Reported measurements

As measured, Pr (α, La type, 298 K) is found to have a unit cell of a = 3.673 Å, c = 11.836 Å. CdSe (F-43m, zincblende, 300 K) was studied experimentally, and its unit cell equals a = 6.06 Å. As measured, MgO (powder, calcined from magnesium chloride at 900 C, 80 nm crystallites) is found to have a unit cell of a = 4.211 Å. As measured, K2Al3Li2(AlSi7O20)(OH)4 (lepidolite, 2M2 mica, 298 K) is found to have a unit cell of c = 20 Å. As measured, TcO2 (monoclinic, MoO2 type) is found to have a unit cell of b = 4.79 Å, c = 5.53 Å. Li2BaSiSe4 (tetragonal) was studied experimentally, and its unit cell equals a = 6.921 Å, c = 8.253 Å. As measured, PbN2S2(NH3) (monoclinic) is found to have a unit cell of a = 5.671 Å. Fe3Al (BiF3 type (D03)) was studied experimentally, and its unit cell equals a = 5.792 Å. Co (Fm-3m, fcc, metastable phase, 298 K) was studied experimentally, and its unit cell equals a = 3.552 Å. CeSSb (powder, tetragonal, tentative indexing, largely single phase) was studied experimentally, and its unit cell equals a = 5.86 Å, c = 8.46 Å. As measured, NaPuF4 (P-6, hexagonal, low-temperature) is found to have a unit cell of a = 6.119 Å, c = 3.752 Å. Na4P2O7 (hexagonal) was studied experimentally, and its unit cell equals a = 10.79 Å, c = 13.49 Å.